Measured properties

| formula | activation energy of ionic conduction [kJ/mol], measured |
|---|---|
| La10Si5AlO26.5 (P63/m, ceramic, apatite, 91.6% dense, for O) | 56 |
| Li10SnP2S12 (for Li) | 27 |
| LiAl11O17 (beta alumina, low-temperature region, from sigma*T Arrhenius fit, for Li, 173 to 453 K) | 18 |
| H3Mo12PO40(H2O)29 (for H) | 16 |